Experimental results

Researchers measured Na3KAl4Si4O16 (nepheline, 298 K) and found that its shear modulus is 30.7 GPa.
Researchers measured Al (single crystal) and found that its shear modulus is 25 GPa.
Researchers measured Mg (hcp) and found that its shear modulus is 17 GPa.
Researchers measured V and found that its shear modulus is 46.7 GPa.
Researchers measured Mg (polycrystal) and found that its shear modulus is 16.7 GPa.
When Si3N4 (ceramic) is measured, the shear modulus is 122.2 GPa.
When Ta is measured, the shear modulus is 69.2 GPa.
When Si (derived from stiffness constants, along [110]) is measured, the shear modulus is 61.7 GPa.
When Nd (P63/mmc, α, double close-packed hexagonal, 300 K) is measured, the shear modulus is 16.3 GPa.
Researchers measured V (Im-3m, bcc) and found that its shear modulus is 46.8 GPa.
Researchers measured TlCdF3 (Pm-3m, perovskite (cubic), Hill average from single-crystal constants, 298 K) and found that its shear modulus is 22.53 GPa.
When Mg1.8Fe0.2SiO4 (Fd-3m, ringwoodite, hydrous, about 1 wt% H2O; VRH average, finite strain fit, 298 K) is measured, the shear modulus is 103.1 GPa.
When Fe0.95O (wüstite, isotropic average from single-crystal constants) is measured, the shear modulus is 46.8 GPa.
Researchers measured Al (293 K) and found that its shear modulus is 26.48 GPa.
When KF (Fm-3m, rock salt, Hill average of single-crystal constants, 295 K) is measured, the shear modulus is 16.7 GPa.
When Y3Fe5O12 (garnet, Hill average of single-crystal stiffnesses, 298 K) is measured, the shear modulus is 77.4 GPa.